Experimental results

When Li2SO4(H2O) is measured, the piezoelectric coefficient d21 is -0.2 pC/N.